Experimental results

compound, source, saturation magnetisation [T]
"LuFeO3 (orthoferrite, weak net moment)", measured, 0.0119
"Mn3.8Co0.2N (film, MBE film on SrTiO3(001), c/a < 1, 298 K)", measured, 0.0754
Ca2.8Bi0.2Fe3.35Ge0.5V1.15O12 (garnet), measured, 0.0754
"Fe (high-purity, hydrogen treated, saturation induction)", measured, 2.16
"Y1.2Ca0.75Sm0.3Tm0.75Fe4.25Ge0.75O12 (film, garnet, 1.62 um LPE film on Gd3Ga5O12, nominal rare-earth content from melt)", measured, 0.0524
"Co (saturation induction, 298 K)", measured, 1.76
(MgO)0.35(MnO)0.25(Fe2O3)0.40, measured, 0.3
Ni0.438Fe0.562 (nominal 45 wt% Ni), measured, 1.6
Ni0.5Fe0.5 (nominal 50% Ni), measured, 1.4
"Y3Fe5O12 (Ia-3d, garnet, 0 K)", measured, 0.25
"Ni70Fe27B3 (film, electroless plated, saturation flux density)", measured, 1
"Ni (Fm-3m, fcc, 298 K)", measured, 0.62